As measured, (ZrO2)0.8448(Y2O3)0.1552 (cubic, 973 K) is found to have an elastic constant C11 of 360.2 GPa. As measured, BeO is found to have an elastic constant C11 of 460.6 GPa. As measured, Fe (α) is found to have an elastic constant C11 of 231.4 GPa. As measured, V3Ge (Pm-3n, A15, 298 K) is found to have an elastic constant C11 of 291.4 GPa. Fe (298 K) was studied experimentally, and its elastic constant C11 equals 241 GPa. KH2PO4 (KDP type) was studied experimentally, and its elastic constant C11 equals 71.65 GPa. As measured, K (Im-3m, bcc, 4.2 K) is found to have an elastic constant C11 of 4.16 GPa. Si (Fd-3m, diamond, 298 K) was studied experimentally, and its elastic constant C11 equals 166.2 GPa. PbS (Fm-3m, galena, 298 K) was studied experimentally, and its elastic constant C11 equals 113.9 GPa. K2Pt(CN)4Br0.3(H2O)3 (first sound, protonated, tetragonal, 90 K) was studied experimentally, and its elastic constant C11 equals 39.5 GPa. As measured, ZnO (P63mc, wurtzite, 298 K) is found to have an elastic constant C11 of 207 GPa. NaF (Fm-3m, NaCl type, 300 K) was studied experimentally, and its elastic constant C11 equals 97 GPa.